Values from experiment

Ca3Al2O6(CaCO3)(H2O)11 (AFm, ordered triclinic monocarbonate) | experimental | unit cell a = 5.775 Å, b = 8.469 Å, c = 9.923 Å
EuC6 (P63/mmc, first-stage graphite intercalation compound) | experimental | unit cell a = 4.314 Å, c = 9.745 Å
Na2Ti2Sb2O (I4/mmm, powder, anti-K2NiF4 type, 150 K) | experimental | unit cell a = 4.16 Å, c = 16.558 Å
UN | experimental | unit cell a = 4.889 Å
K2MnF6 (powder, hexagonal) | experimental | unit cell c = 9.3 Å
Lu0.6Ca0.4Ba1.6Sr0.4Cu3O6.03 (polycrystal, tetragonal RE-123 structure) | experimental | unit cell a = 3.837 Å, c = 11.712 Å
Ga2S3 (β, wurtzite type, ordered) | experimental | unit cell a = 6.38 Å, c = 18.09 Å
K3C70 (fcc) | experimental | unit cell a = 14.86 Å
Cu4GeS4 | experimental | unit cell a = 9.79 Å, b = 13.205 Å, c = 9.942 Å
Re (P63/mmc, hcp, average of several determinations, 298 K) | experimental | unit cell a = 2.761 Å, c = 4.458 Å
Ti4N2.33 (R-3m, powder, ζ) | experimental | unit cell a = 2.979 Å, c = 28.965 Å
Y12Fe32O2 (Im-3m, powder, β-compound, bcc, multiphase sample) | experimental | unit cell a = 8.883 Å